Si3N4 (ceramic) by measurement -> thermal conductivity 29 W/(m K)
SiC (ceramic, sintered, 293 K) by measurement -> thermal conductivity 114 W/(m K)
Ni (solid) by measurement -> thermal conductivity 88.5 W/(m K)
Ta2AlC (300 K) by measurement -> thermal conductivity 28 W/(m K)
BeO (ceramic, sintered, approximate, 298 K) by measurement -> thermal conductivity 300 W/(m K)
YAlO3 (along b, 152 K) by measurement -> thermal conductivity 25.6 W/(m K)
Cu0.9555Sn0.0445 (polycrystal, 8 wt% Sn) by measurement -> thermal conductivity 62.8 W/(m K)
CsBr (Pm-3m, 300 K) by measurement -> thermal conductivity 0.85 W/(m K)
Ti2AlC (ceramic) by measurement -> thermal conductivity 27 W/(m K)
Cd (hcp, 300 K) by measurement -> thermal conductivity 96.8 W/(m K)
In0.914Pb0.086 (77 K) by measurement -> thermal conductivity 24 W/(m K)
Re (573 K) by measurement -> thermal conductivity 44 W/(m K)
Rh (473 K) by measurement -> thermal conductivity 141 W/(m K)
Nb by measurement -> thermal conductivity 54.1 W/(m K)
S (α (orthorhombic)) by measurement -> thermal conductivity 0.269 W/(m K)
Ta (600 K) by measurement -> thermal conductivity 58.6 W/(m K)
Mg2SiO4 (ceramic, corrected to zero porosity, 373 K) by measurement -> thermal conductivity 5.373 W/(m K)
Nb (polycrystal, recrystallized) by measurement -> thermal conductivity 52.3 W/(m K)
CaF2 (373 K) by measurement -> thermal conductivity 7.99 W/(m K)
PuP (923 K) by measurement -> thermal conductivity 7.95 W/(m K)
Au (83 K) by measurement -> thermal conductivity 334 W/(m K)
Ti (mean over 0-100 C, 273 to 373 K) by measurement -> thermal conductivity 21.6 W/(m K)
Al2O3 (R-3c, sapphire, Ti3+-doped laser crystal, 300 K) by measurement -> thermal conductivity 28 W/(m K)
Ti2AlN (lattice part, Wiedemann-Franz electronic part subtracted; sample with high residual resistivity ratio, 298 K) by measurement -> thermal conductivity 31 W/(m K)
Si3N4 (β, single grain in sintered ceramic, from measured diffusivity, along c, 298 K) by measurement -> thermal conductivity 180 W/(m K)
HgSe (n-type, 2.1e17 cm-3 at 4.2 K, 80 K) by measurement -> thermal conductivity 11 W/(m K)
La2Ce2O7 (Fm-3m, ceramic, defect fluorite, 1273 K) by measurement -> thermal conductivity 0.6 W/(m K)
Cu2GeS3 (H.T., 300 K) by measurement -> thermal conductivity 1.2 W/(m K)
Si3N4 (ceramic, sintered body) by measurement -> thermal conductivity 20 W/(m K)
ThO2 (1500 K) by measurement -> thermal conductivity 2 W/(m K)
AlN (ceramic, hexagonal, no additives, sintered at 5.0 GPa and 1800 C for 50 min) by measurement -> thermal conductivity 107.6 W/(m K)
C (Fd-3m, diamond, type I, 273 K) by measurement -> thermal conductivity 1000 W/(m K)